Experimental results

formula	formation enthalpy (experimental) [kcal/mol]
OsO4 (white, c I, 298 K)	-91.7
CdO (298 K)	-62.35
ThSi2 (I41/amd, Cc (tetragonal, α), 298 K)	-42
CoCl2 (CdI2 type)	-78
KF (293 K)	-134
InSe (298 K)	-28.2
NaNH4HPO4(H2O)4 (298 K)	-682.7
CaAl2Si2O8 (anorthite, 298 K)	-983.6
NiCr2O4 (298 K)	-328.42
NbO (Pm-3m)	-97.2
BaSO4	-349.4
Fe7Si8O22(OH)2 (grunerite)	-2294
Li2C2	-13.9
Nb2C (298 K)	-45.4
Zn(OH)2 (I (stable), 298 K)	-153.5
PCl5	-109.2
H3PO2	-139.97
CaTiSiO5 (298 K)	-613.6
LiBr(H2O)3	-302
GeO2 (hexagonal, 298 K)	-132.58
SiO2	-217.3
SrH2 (orthorhombic)	-42.2
CrSi2 (C40)	-24
SrUO4 (β, 298 K)	-469.9